Experimental results

Measurements on CaFeSi2O6 (hedenbergite (clinopyroxene), mean of 6 bonds, M1 site, for Fe-O) yield a bond length of 2.13 Å.
By experiment, one obtains for Gd (Im-3m, β, bcc, high-temperature phase, stable above 1535 K, for Gd-Gd) a bond length of 3.51 Å.
Measurements on Au3Y3Sb4 (I-43d, Au3Y3Sb4 type, for Y-Sb) yield a bond length of 3.349 Å.
Measurements on EuBa2Cu3O7 (Pmmm, orthorhombic, Cu(2)-O(2) in-plane bond, for Cu-O) yield a bond length of 1.95 Å.
Measurements on V7O13 (P-1, Magnéli phase, triclinic, V1-V3 sites, in chain, metallic phase, for V-V, 298 K) yield a bond length of 2.96 Å.
Measurements on Ru(SO3H)2(NH3)4 (P21/c, to N(2), for Ru-N) yield a bond length of 2.142 Å.
Measurements on CaBe2N2 (for Ca-N) yield a bond length of 2.689 Å.
By experiment, one obtains for Ni81B19 (amorphous, mean first-neighbour distance, for B-Ni) a bond length of 2.11 Å.
Measurements on CdS (not zinc blende structure, for Cd-S) yield a bond length of 2.52 Å.
By experiment, one obtains for Dy2O3 (cubic, Mn2O3 type, for Dy-O) a bond length of 2.28 Å.
By experiment, one obtains for ReCl4 (metal-metal bond within dimer, for Re-Re) a bond length of 2.73 Å.
Measurements on Ca3Al2Si3O12 (Ia-3d, grossular (garnet), octahedral site, for Al-O) yield a bond length of 1.924 Å.